formula & method & Curie temperature [K] \\
\hline
Y2.7Ce0.3Fe5O12 (Ia-3d, powder, garnet, ferrimagnetic Néel temperature) & experiment & 580 \\
Ho0.5Nd0.5Al2 (in a field of 19 kOe) & experiment & 51 \\
CeFeO3 (distorted perovskite, orthoferrite, weak ferromagnetism from canted antiferromagnetic order) & experiment & 719 \\
SrFe12O19 (M-type hexaferrite) & experiment & 750 \\
TmFe10Cr2 (I4/mmm, ThMn12 type) & experiment & 465 \\
Gd3Co11B4 (P6/mmm) & experiment & 430 \\
Tb2Fe14BH4.4 & experiment & 657 \\
Fe0.841Si0.159 & experiment & 926 \\